Values from experiment

Researchers measured Fe0.912O (Fm-3m, NaCl type) and found that its unit cell is a = 4.28 Å.
When Co(NH3)6Cl3 is measured, the unit cell is a = 12.45 Å, b = 21.29 Å, c = 12.73 Å.
When Li2S (Fm-3m, anti-fluorite, 298 K) is measured, the unit cell is a = 5.72 Å.
Researchers measured Ni2GaAs (hexagonal) and found that its unit cell is a = 3.92 Å.
When K4Na2Ca9Al18(OH)36(PO3OH)12(PO4)6(H2O)8 (englishite) is measured, the unit cell is b = 11.86 Å, c = 20.67 Å.
Researchers measured AgHoSe2 (tetragonal, AgYbS2 type) and found that its unit cell is a = 7.93 Å, c = 12.26 Å.
When FeTiO3 (R-3, ilmenite) is measured, the unit cell is a = 5.08 Å, c = 14.03 Å.
When Fe2SiO4 (fayalite) is measured, the unit cell is a = 4.82 Å, b = 10.48 Å, c = 6.09 Å.
When SiO2 (silica-ZSM-23 (MTT), porosil framework, may contain organic template) is measured, the unit cell is a = 21.5 Å, b = 11.1 Å, c = 5 Å.
When La2NiTiO6 (Pm-3m) is measured, the unit cell is a = 3.92 Å.
Researchers measured InN (P63mc, wurtzite, 298 K) and found that its unit cell is c = 5.7 Å.
When NdAl3(PO4)2(OH)6 (R-3m, alunite-type) is measured, the unit cell is a = 6.99 Å, c = 16.45 Å.
When LiZnN (F-43m, MgAgAs type) is measured, the unit cell is a = 4.88 Å.
Researchers measured MgSnO3 (film, rhombohedral, spray-pyrolysed, 1:1 Mg:Sn precursor, annealed 500 °C) and found that its unit cell is a = 5.25 Å, c = 13.75 Å.
When Ti2Co (face-centred cubic) is measured, the unit cell is a = 11.28 Å.
Researchers measured TaC (fcc) and found that its unit cell is a = 4.46 Å.
Researchers measured BiTeBr and found that its unit cell is a = 4.23 Å, c = 6.47 Å.
When Sc3TaO7 (pyrochlore, may have defect fluorite structure; pyrochlore-cell setting) is measured, the unit cell is a = 9.96 Å.
Researchers measured SiO2 (P41212, α-cristobalite, 296 K) and found that its unit cell is a = 4.97 Å, c = 6.93 Å.
When Bi1.7Pb0.3Sr2Ca2Cu3O10 (film, Bi-2223, as-grown film on MgO with impurity phases, nominal composition) is measured, the unit cell is c = 37.5 Å.
When EuMg3Ge3 (EuMg3Ge3 type) is measured, the unit cell is a = 4.49 Å, b = 30.6 Å, c = 4.49 Å.
When YBa2Cu2.8Ni0.2O7 (ceramic, nominal composition, oxygen content 7-delta) is measured, the unit cell is a = 3.83 Å, b = 3.88 Å, c = 11.67 Å.
Researchers measured Al(BH4)3(NH3BH3) (β) and found that its unit cell is a = 10.82 Å, b = 7.28 Å, c = 11.33 Å.
When AuSn (NiAs type) is measured, the unit cell is a = 4.32 Å, c = 5.52 Å.
When Ca10(PO4)6F2 (P63/m, apatite) is measured, the unit cell is a = 9.37 Å.
When TlReO4 (I41/a, β, H0_4 type, 400 K) is measured, the unit cell is a = 5.77 Å, c = 13.36 Å.
Researchers measured SnNbS3 (orthorhombic) and found that its unit cell is b = 5.76 Å.
Researchers measured Co0.6Cd0.4Fe2O4 (Fd-3m, ceramic, cubic spinel, 298 K) and found that its unit cell is a = 8.43 Å.
When ZnS (F-43m, sphalerite) is measured, the unit cell is a = 5.41 Å.
Researchers measured Zn1.18V1.82O4 (Fd-3m, spinel) and found that its unit cell is a = 8.41 Å.
When CaAl2Si3O10(H2O)3 (scolecite, Aa setting, beta near 110 deg) is measured, the unit cell is a = 9.85 Å, b = 18.98 Å, c = 6.52 Å.
When NdPO4 (hexagonal) is measured, the unit cell is a = 6.99 Å, c = 6.35 Å.